Values from experiment

[measured] HfO2 (atomization enthalpy at 298 K, from measured heats, 298 K): cohesive energy = 8 eV per atom
[measured] Mn2O3 (rhombic, 0 K): cohesive energy = 4.7 eV per atom